Measured properties

As measured, Fe8.88S10 (pyrrhotite-5C, 100 K) is found to have a unit cell of a = 6.848 Å, b = 28.584 Å, c = 6.852 Å. As measured, Cd8Al2O11(H2O)11 (hexagonal) is found to have a unit cell of a = 3.31 Å, c = 22.85 Å. Zn(OH)1.4(CrO4)0.3 (C6 type (CdI2)) was studied experimentally, and its unit cell equals a = 3.15 Å, c = 7.1 Å. As measured, Li2ZnGe (F-43m, cubic, 173 K) is found to have a unit cell of a = 6.114 Å. Fe2SiO4 (olivine (fayalite), 296 K) was studied experimentally, and its unit cell equals a = 4.817 Å, b = 10.49 Å, c = 6.091 Å. As measured, Dy3NbO7 (pyrochlore, may have defect fluorite structure; pyrochlore-cell setting) is found to have a unit cell of a = 10.53 Å. TbB4 (tetragonal) was studied experimentally, and its unit cell equals a = 7.119 Å, c = 4.029 Å. As measured, Cu2CoSnSe4 (tetragonal) is found to have a unit cell of c = 11.315 Å. Pb9As4S15 (gratonite, rhombohedral, hexagonal setting) was studied experimentally, and its unit cell equals a = 17.758 Å, c = 7.807 Å. (NH4)2Mo2O7 was studied experimentally, and its unit cell equals a = 7.29 Å, b = 8.25 Å, c = 7.31 Å. Al13Co4 (monoclinic Al13Os4 type) was studied experimentally, and its unit cell equals a = 17.11 Å, b = 4.1 Å. As measured, Zn4(PO4)2(OH)2(H2O)3 (spencerite) is found to have a unit cell of a = 10.441 Å, b = 5.28 Å, c = 11.196 Å. Ta (bcc) was studied experimentally, and its unit cell equals a = 3.298 Å. HoNi4B (P6/mmm, 298 K) was studied experimentally, and its unit cell equals a = 4.975 Å. As measured, Ni0.744P0.026Sn0.23 (Fm-3m, Ni3Sn HT, BiF3 type, annealed at 850 C, composition by EPMA) is found to have a unit cell of a = 5.854 Å. As measured, P (black phosphorus, in-plane vector a1, layer normal along c) is found to have a unit cell of a = 4.38 Å. As measured, ZnGeAs2 (I-42d, chalcopyrite, 298 K) is found to have a unit cell of a = 5.672 Å, c = 11.153 Å. As measured, KB3O5 (monoclinic) is found to have a unit cell of a = 9.319 Å, b = 6.648 Å, c = 21.094 Å. Ag0.82La3SnS7 (hexagonal, 298 K) was studied experimentally, and its unit cell equals a = 10.399 Å, c = 6.016 Å. PdCuBiS3 (malyshevite, orthorhombic, Pnam setting) was studied experimentally, and its unit cell equals a = 7.541 Å, b = 6.482 Å, c = 11.522 Å. As measured, CeCoSn2 (CeNiSi2 type) is found to have a unit cell of a = 4.536 Å, b = 17.26 Å, c = 4.534 Å. As measured, Bi2Sr2YCu2O8 (average subcell) is found to have a unit cell of c = 30.2 Å. As measured, Pr2Fe17C3 is found to have a unit cell of a = 8.79 Å, c = 12.63 Å. As measured, CaPd2P2 (I4/mmm, powder, ThCr2Si2 type) is found to have a unit cell of a = 4.147 Å. As measured, Sm3TaO7 (pyrochlore-type cell, probably defect fluorite structure) is found to have a unit cell of a = 10.72 Å. As measured, K (4.2 K) is found to have a unit cell of a = 5.225 Å. As measured, Y3Ge5 (powder, Y3Ge5 type) is found to have a unit cell of a = 5.74 Å, b = 17.32 Å, c = 13.656 Å. YInAu2 (Fm-3m, Heusler type, cubic cell doubled relative to CsCl cell, 298 K) was studied experimentally, and its unit cell equals a = 6.893 Å. SiC (141R) was studied experimentally, and its unit cell equals a = 3.079 Å, c = 355.04 Å. As measured, Mo3Al8 (monoclinic, Mo3Al8 type, listed for above 1403 K) is found to have a unit cell of a = 9.208 Å, b = 3.638 Å, c = 10.065 Å. Ga2Th3 (P4/mbm, Si2U3 type) was studied experimentally, and its unit cell equals a = 8.008 Å, c = 4.224 Å. As measured, RbH2P is found to have a unit cell of a = 8.419 Å, b = 4.746 Å, c = 5.513 Å.